Reported measurements

Li2B4O7 (at 1064.2 nm, d33, absolute value) | measured | second-harmonic coefficient 0.47 pm/V
KH2PO4 (point group -42m, chi(2) xyz element, chi = 2d) | measured | second-harmonic coefficient 0.98 pm/V
KNbO3 (at 1060 nm, d32) | measured | second-harmonic coefficient 11.3 pm/V
LiIO3 (d31) | measured | second-harmonic coefficient 4.4 pm/V
GaP (at 1313 nm, d36) | measured | second-harmonic coefficient 36.8 pm/V
AgGaS2 (I-42d, chalcopyrite, d14, relative to GaAs d14 = 90 pm/V) | measured | second-harmonic coefficient 12.1 pm/V
LiNbO3 (R3c, d15) | measured | second-harmonic coefficient -4.35 pm/V
CdGeAs2 (d36, for mid-IR use) | measured | second-harmonic coefficient 236 pm/V
KH2AsO4 (at 694 nm, d36) | measured | second-harmonic coefficient 0.39 pm/V
ZnTe (at 10600 nm, cubic, class -43m, d14) | measured | second-harmonic coefficient 92.2 pm/V
CsTiOAsO4 (at 1064 nm, d33) | measured | second-harmonic coefficient 18.1 pm/V
Li2B4O7 (d31) | measured | second-harmonic coefficient 0.15 pm/V
LiNbO3 (d31, 5% MgO-doped) | measured | second-harmonic coefficient -4.69 pm/V
LiNbO3 (R3c, d33) | measured | second-harmonic coefficient -27 pm/V
KNbO3 (at 1064 nm, d33) | measured | second-harmonic coefficient 19.6 pm/V
Bi2ZnB2O7 (d32) | measured | second-harmonic coefficient 3.083 pm/V
GaN (d33, sign may not be determined) | measured | second-harmonic coefficient 5.35 pm/V
K3Li2Nb5O15 (at 1064.2 nm, tetragonal, d15) | measured | second-harmonic coefficient 5.45 pm/V
AgGaSe2 (at 10591 nm, d36, absolute value) | measured | second-harmonic coefficient 39.5 pm/V
K2La(NO3)5(H2O)2 (at 1064 nm, orthorhombic, d32) | measured | second-harmonic coefficient 1.1 pm/V
KH2PO4 (d36, approximate) | measured | second-harmonic coefficient 0.39 pm/V
LiB3O5 (d33) | measured | second-harmonic coefficient 0.052 pm/V
CdHg(SCN)4 (at 1064 nm, d36, absolute value, relative to LiIO3 d33) | measured | second-harmonic coefficient 1.4 pm/V
BaTiO3 (at 1064.2 nm, tetragonal, d15) | measured | second-harmonic coefficient 19.33 pm/V
Ag3AsS3 (at 10600 nm, d15) | measured | second-harmonic coefficient 11.3 pm/V
AgGaSe2 (I-42d, chalcopyrite, d36) | measured | second-harmonic coefficient 33 pm/V
LiNbO3 (R3c, at 1060 nm, d33) | measured | second-harmonic coefficient -29.7 pm/V
K0.8Na0.2Ba2Nb5O15 (at 1064 nm, d31) | measured | second-harmonic coefficient 13.6 pm/V
Ba2NaNb5O15 (at 1064 nm, d33) | measured | second-harmonic coefficient 16.5 pm/V
BaMgF4 (at 1064 nm, d32) | measured | second-harmonic coefficient 0.042 pm/V
GaS (at 694.3 nm, d16, relative to GaAs d14) | measured | second-harmonic coefficient 135 pm/V
CsB3O5 (d36) | measured | second-harmonic coefficient 1.08 pm/V